Values from experiment

Task: give the experimental result for Cu5FeS4 (high-bornite, cubic, X-ray density, 513 K).
Answer: density 5.008 g/cm³

Task: give the experimental result for Tl2SiS3 (triclinic, calculated from lattice parameters).
Answer: density 5.57 g/cm³

Task: give the experimental result for U2Al3Os (P63/mmc, MgZn2 type (C14)).
Answer: density 11.65 g/cm³

Q: What density has been measured for CoSO4(H2O)7 (bieberite, relative to water at 25 C, 298 K)?
A: 1.948 g/cm³.

Task: give the experimental result for KNO3 (niter).
Answer: density 2 g/cm³

Q: What density has been measured for Np (orthorhombic)?
A: 20.45 g/cm³.

Task: give the experimental result for K2S2O5 (P21/m, K0_1 type).
Answer: density 2.34 g/cm³

Task: give the experimental result for K2MnCl4(H2O)2 (I4/mmm, tetragonal).
Answer: density 2.221 g/cm³

Task: give the experimental result for (NH4)2GeF6 (298 K).
Answer: density 2.564 g/cm³

Q: What density has been measured for CuBGeSe4 (tetragonal)?
A: 4.47 g/cm³.

Task: give the experimental result for Cu0.90Mo3S4 (R-3, CoMo3S4 type, 298 K).
Answer: density 5.75 g/cm³

Task: give the experimental result for FeGe2 (I4/mcm, tetragonal).
Answer: density 7.7 g/cm³